Laboratory data

Task: give the experimental result for SrW0.5Ni0.5O3 (perovskite, cubic, above 300 C).
Answer: unit cell a = 7.908 Å

Task: give the experimental result for Cs (Im-3m, bcc, 173 K).
Answer: unit cell a = 6.09 Å

Task: give the experimental result for TlNCS (orthorhombic, Pcmb setting, 298 K).
Answer: unit cell a = 6.8 Å, b = 6.78 Å

Task: give the experimental result for ZnO (P63mc, film, wurtzite, spray pyrolysis on glass, 0.15 M precursor, 110 nm thick, 298 K).
Answer: unit cell c = 5.199 Å

Q: What unit cell has been measured for Cu3SnS4 (tetragonal)?
A: a = 5.393 Å, c = 10.758 Å.

Task: give the experimental result for V3O5 (monoclinic, high-temperature, above the 430 K transition).
Answer: unit cell a = 9.85 Å, b = 5.042 Å, c = 7.022 Å

Q: What unit cell has been measured for Na2Mg3Al2Si8O22(OH)2 (glaucophane I, 298 K)?
A: c = 5.273 Å.

Task: give the experimental result for LuB12 (cubic).
Answer: unit cell a = 7.464 Å

Task: give the experimental result for LaPO4 (monazite).
Answer: unit cell a = 6.85 Å, b = 7.07 Å, c = 6.47 Å

Task: give the experimental result for UN0.70C0.30.
Answer: unit cell a = 4.915 Å

Q: What unit cell has been measured for NaBSi3O8 (reedmergnerite)?
A: a = 7.833 Å, b = 12.36 Å, c = 6.803 Å.

Task: give the experimental result for CoSe (P63/mmc, freboldite).
Answer: unit cell a = 3.632 Å, c = 5.301 Å

Q: What unit cell has been measured for Mn (I4/mmm, γ, A6, body-centred tetragonal cell)?
A: a = 2.674 Å, c = 3.54 Å.

Q: What unit cell has been measured for La2(MoO4)3 (I41/a, scheelite type)?
A: a = 5.33 Å, c = 11.85 Å.

Q: What unit cell has been measured for Mg2Mn5(SiO4)3(OH)2 (manganesehumite)?
A: a = 4.815 Å, b = 10.58 Å, c = 21.448 Å.

Q: What unit cell has been measured for SmBr2 (PbCl2 type)?
A: a = 9.506 Å, b = 7.997 Å, c = 4.754 Å.